Laboratory data

As measured, Be3N2 (in N2 atmosphere) is found to have a melting point of 2200 °C. Pb3P2S8 (congruent) was studied experimentally, and its melting point equals 720 °C. As measured, HgBr2 is found to have a melting point of 240 °C. As measured, TiNi (Pm-3m, CsCl type, congruent) is found to have a melting point of 1310 °C. As measured, LiI (cubic) is found to have a melting point of 469 °C. As measured, V2C (incongruent (peritectic)) is found to have a melting point of 2187 °C. As measured, Co2TiO4 is found to have a melting point of 1562 °C. As measured, VSi2 is found to have a melting point of 1654 °C. Ag0.942Pt0.058 was studied experimentally, and its melting point equals 1020 °C. AsCl3 was studied experimentally, and its melting point equals -16 °C. As measured, Na2S5 is found to have a melting point of 251.8 °C. U (Im-3m, γ, bcc) was studied experimentally, and its melting point equals 1132.4 °C.